Measured properties

Task: give the experimental result for C (Fd-3m, diamond, approximate, sublimation enthalpy to C atoms).
Answer: cohesive energy 710 kJ/mol

Q: What cohesive energy has been measured for Na (atomisation enthalpy at 25 C, 298 K)?
A: 108 kJ/mol.